Measured properties

Experiment gives ScBe13 a density of 2.088 g/cm³.
Experiment gives LiBr (293 K) a density of 3.5 g/cm³.
Experiment gives Cu5FeS4 (bornite, specific gravity of mineral) a density of 5.1 g/cm³.
Experiment gives Ag6.4Hg0.8SiSe6 (β, cubic) a density of 6.9212 g/cm³.
Experiments find that Cu2BaSnSe4 (orthorhombic, X-ray density) has a density of 5.555 g/cm³.
Experiment gives MgSiO3 (enstatite, monoclinic) a density of 3.19 g/cm³.
Experiment gives KAlSi3O8 (orthoclase, specific gravity of mineral) a density of 2.5 g/cm³.
Experiments find that Am (298 K) has a density of 13.8 g/cm³.